Measurements on Zr (polycrystal, β, for Fe, 1163 to 1373 K) yield an activation energy of diffusion of 30 kcal/mol.
By experiment, one obtains for CuZn (β-brass, disordered, for Cu, 770 to 1090 K) an activation energy of diffusion of 22.04 kcal/mol.
By experiment, one obtains for Al0.945Mg0.055 (polycrystal, for Al, 603 to 733 K) an activation energy of diffusion of 27.7 kcal/mol.
By experiment, one obtains for Cu0.55Zn0.45 (Im-3m, polycrystal, β, A2 bcc, for Cu, 909 to 1143 K) an activation energy of diffusion of 25 kcal/mol.
By experiment, one obtains for V (polycrystal, for Ti, 1623 to 2076 K) an activation energy of diffusion of 86.92 kcal/mol.
By experiment, one obtains for Al (for H, 633 to 873 K) an activation energy of diffusion of 9.78 kcal/mol.
Measurements on Ni0.9209Mo0.0791 (for Co, 1323 to 1523 K) yield an activation energy of diffusion of 69 kcal/mol.
By experiment, one obtains for Ag0.5Au0.5 (for Au, 903 to 1283 K) an activation energy of diffusion of 45.28 kcal/mol.
Measurements on Ag0.9053Al0.0947 (polycrystal, for Ag, 973 to 1123 K) yield an activation energy of diffusion of 42.9 kcal/mol.
Measurements on Al0.9827Zn0.0173 (polycrystal, for Zn, 613 to 893 K) yield an activation energy of diffusion of 27.88 kcal/mol.
Measurements on Cu0.454Ni0.546 (polycrystal, for Ni, 1258 to 1483 K) yield an activation energy of diffusion of 66.8 kcal/mol.
By experiment, one obtains for Cu0.533Zn0.467 (polycrystal, β, disordered, for Cu, 773 to 1073 K) an activation energy of diffusion of 23.42 kcal/mol.
Measurements on Fe0.9Ni0.1 (γ, chemical interdiffusion, for Ni, 1273 to 1563 K) yield an activation energy of diffusion of 76.2 kcal/mol.
By experiment, one obtains for Au0.66Ag0.34 (198Au tracer, for Au, 988 to 1274 K) an activation energy of diffusion of 44.51 kcal/mol.
Measurements on Ni (for Ni, 1253 to 1673 K) yield an activation energy of diffusion of 67.97 kcal/mol.
By experiment, one obtains for Fe (γ, for H) an activation energy of diffusion of 9.95 kcal/mol.
Measurements on Co (polycrystal, for C, 873 to 1673 K) yield an activation energy of diffusion of 34 kcal/mol.
Measurements on Ti (Im-3m, β (bcc), high-temperature range of non-Arrhenius data, single-process fit, for Nb, 1673 to 1923 K) yield an activation energy of diffusion of 57.2 kcal/mol.
Measurements on Ag0.17Au0.83 (for Ag, 903 to 1283 K) yield an activation energy of diffusion of 41.02 kcal/mol.
Measurements on Ag (for Kr, 773 to 1073 K) yield an activation energy of diffusion of 35 kcal/mol.
By experiment, one obtains for Ni0.904Ti0.096 (for Fe, 1223 to 1523 K) an activation energy of diffusion of 73.1 kcal/mol.
By experiment, one obtains for Al0.469Ni0.531 (polycrystal, for Co, 1323 to 1623 K) an activation energy of diffusion of 67.6 kcal/mol.
Measurements on Ti (polycrystal, β, high-energy term of two-exponential fit, for V, 1173 to 1813 K) yield an activation energy of diffusion of 61.5 kcal/mol.
Measurements on Ag0.935Cd0.065 (for Cd, 773 to 1173 K) yield an activation energy of diffusion of 40.48 kcal/mol.
By experiment, one obtains for W (volume diffusion, for Th, 2400 K) an activation energy of diffusion of 120 kcal/mol.
By experiment, one obtains for Na (polycrystal, for Tl) an activation energy of diffusion of 10.18 kcal/mol.
Measurements on Cu0.7Ni0.1Zn0.2 (for Zn, 1073 to 1173 K) yield an activation energy of diffusion of 41 kcal/mol.
Measurements on C (for C) yield an activation energy of diffusion of 163 kcal/mol.
By experiment, one obtains for Al2O3 (corundum, for O) an activation energy of diffusion of 152 kcal/mol.
By experiment, one obtains for Ti (Im-3m, polycrystal, β, higher-energy term of two listed, for Sn, 1223 to 1873 K) an activation energy of diffusion of 69.2 kcal/mol.
By experiment, one obtains for Ti (β, chemical diffusion, 0-10 at% V, for V, 1173 to 1573 K) an activation energy of diffusion of 41.4 kcal/mol.
By experiment, one obtains for KAlSi3O8 (P-1, microcline, for Ar, 573 to 973 K) an activation energy of diffusion of 52 kcal/mol.